{"formula": "W (low coverage, for Rb)", "source": "experimental", "heat of adsorption [eV]": 2.54}
{"formula": "W ((110) face, single adatom binding energy, derived from desorption field relative to W adatom, for Ta)", "source": "experimental", "heat of adsorption [eV]": 8.4}